| compound | density [g/cm³], measured |
|---|---|
| PbO2 (P42/mnm, plattnerite, natural mineral) | 9.42 |